Experimental results

Al by measurement -> plasma energy 15 eV